Values from experiment

In the laboratory, Al2O3 (ceramic, 99% pure) shows a linear thermal expansion coefficient of 6.7 10⁻⁶/K.
In the laboratory, HgTe (F-43m, zincblende, 293 K) shows a linear thermal expansion coefficient of 4.8 10⁻⁶/K.
In the laboratory, La0.7Sr0.2FeO3 (ceramic, perovskite, oxygen-deficient (3-delta), 298 to 1273 K) shows a linear thermal expansion coefficient of 10 10⁻⁶/K.
In the laboratory, Ag2Se (P212121, orthorhombic, average over axes, 295 to 373 K) shows a linear thermal expansion coefficient of 32 10⁻⁶/K.
In the laboratory, AlN (P63mc, ceramic, wurtzite, hot-pressed, 300 to 1623 K) shows a linear thermal expansion coefficient of 6.1 10⁻⁶/K.
In the laboratory, Al2O3 (ceramic, 99.8% alumina, sintered, not fully dense, 298 to 1273 K) shows a linear thermal expansion coefficient of 8 10⁻⁶/K.
In the laboratory, B4C (R-3m) shows a linear thermal expansion coefficient of 4.4 10⁻⁶/K.
According to lab measurements, Si3N4 (ceramic, gas-pressure sintered) has a linear thermal expansion coefficient of 3.4 10⁻⁶/K.
According to lab measurements, C (graphite, mean up to 1000 C) has a linear thermal expansion coefficient of 4 10⁻⁶/K.
According to lab measurements, Bi0.95La0.05NiO3 (perovskite, linear, bulk sample length across triclinic-orthorhombic transition, two-phase coexistence, above room temperature) has a linear thermal expansion coefficient of -82 10⁻⁶/K.
In the laboratory, U shows a linear thermal expansion coefficient of 13 10⁻⁶/K.
In the laboratory, Al6Si2O13 (ceramic, mullite, along c, 1073 to 1573 K) shows a linear thermal expansion coefficient of 6.5 10⁻⁶/K.
According to lab measurements, SiC (F-43m, polycrystal, β, CVD, theoretically dense, 293 to 1273 K) has a linear thermal expansion coefficient of 4 10⁻⁶/K.
In the laboratory, Yb2O3 (273 to 1273 K) shows a linear thermal expansion coefficient of 8.2 10⁻⁶/K.
According to lab measurements, Ti (α, 293 K) has a linear thermal expansion coefficient of 8.6 10⁻⁶/K.
In the laboratory, Cu (close packed cubic, 298 to 1273 K) shows a linear thermal expansion coefficient of 22 10⁻⁶/K.
According to lab measurements, SiO2 (amorphous, fused silica, 99.99% pure, 296 K) has a linear thermal expansion coefficient of 0.55 10⁻⁶/K.
According to lab measurements, Y0.2Sr0.8V0.9Nb0.1O3 (oxygen-nonstoichiometric (3-delta), in 10% H2-N2, 373 to 1273 K) has a linear thermal expansion coefficient of 15 10⁻⁶/K.
In the laboratory, Si (along [111], 673 to 773 K) shows a linear thermal expansion coefficient of 4.3 10⁻⁶/K.
In the laboratory, Sn (100 K) shows a linear thermal expansion coefficient of 16 10⁻⁶/K.
In the laboratory, Nb (500 K) shows a linear thermal expansion coefficient of 7.5 10⁻⁶/K.
According to lab measurements, Cu (heavily rounded value) has a linear thermal expansion coefficient of 17 10⁻⁶/K.
In the laboratory, Fe (α, bcc, 293 to 313 K) shows a linear thermal expansion coefficient of 12 10⁻⁶/K.
In the laboratory, Si3N4 (ceramic, pressure-sintered engineering ceramic with sintering aids) shows a linear thermal expansion coefficient of 2.8 10⁻⁶/K.